Experimental results

## Os0.55V0.45 (Pm-3n, A15)
Lab-measured results
superconducting temperature: 5 K

## TlSr1.5Ce0.5CaCu2O7 (Tl-1212, onset)
Lab-measured results
superconducting temperature: 5 K

## Hg0.9Re0.1Ba2CaCu2O6 (film, (Hg,Re)-1212, on (100) SrTiO3)
Lab-measured results
superconducting temperature: 124 K

## La1.8Sr0.2CuO4 (ceramic, K2NiF4 type (T phase), nominal composition)
Lab-measured results
superconducting temperature: 34 K

## Tl0.5Pb0.5Sr2Ca0.8Y0.2Cu2O7 (Tl1212, maximum of Y series)
Lab-measured results
superconducting temperature: 108 K

## HoMo6S8
Lab-measured results
superconducting temperature: 1.8 K

## YBa2Cu3O7 (123)
Lab-measured results
superconducting temperature: 95 K

## Sn
Lab-measured results
superconducting temperature: 3.7 K

## ErBa2Cu4O8 (Cmmm, 124, maximum Tc)
Lab-measured results
superconducting temperature: 78 K

## LuBa2Cu3O7 (orthorhombic YBa2Cu3O7 type, resistive midpoint, oxygen content 7-y)
Lab-measured results
superconducting temperature: 90 K

## PdH
Lab-measured results
superconducting temperature: 8.5 K

## CeCu2Si2 (approximate, coexists with static magnetic order)
Lab-measured results
superconducting temperature: 0.7 K